Band gap
- CoP3: 0.43 eV
- Co2B: 0 eV
- Co2O3: 1.8 eV
- CdCr2S4: 1.6 eV